EuRu4Sb12 (filled skutterudite, with separate Einstein mode, calorimetric) | measured | Debye temperature 262 K
Ti (elastic) | measured | Debye temperature 426 K
USn3 (high-temperature limit, from heat capacity above the low-temperature region, calorimetric) | measured | Debye temperature 196 K
Ni (from data between half the Debye temperature and the Debye temperature, calorimetric) | measured | Debye temperature 390 K
NaI (Fm-3m, NaCl structure, from room-temperature elastic constants, elastic, 298 K) | measured | Debye temperature 167 K
Mo (from low-temperature T^3 heat capacity, calorimetric) | measured | Debye temperature 450 K
Pd (approximate value) | measured | Debye temperature 290 K
Fe (mean value fitted over temperature range, calorimetric, 32 to 95 K) | measured | Debye temperature 453 K
Cu (elastic, 0 K) | measured | Debye temperature 345 K
Os (P63/mmc, hcp, diffraction) | measured | Debye temperature 443 K
Au (from low-temperature T^3 heat capacity, calorimetric) | measured | Debye temperature 164 K
MgAl2O4 (Fd-3m, spinel, natural, elastic, 999 K) | measured | Debye temperature 830 K
Ag (fit at T near theta/2, calorimetric) | measured | Debye temperature 220 K
Mg2SiO4 (Pnma, forsterite, low-temperature limit, elastic) | measured | Debye temperature 766 K
SiO2 (α-quartz, low-temperature limit) | measured | Debye temperature 558 K
Mg2Si | measured | Debye temperature 398 K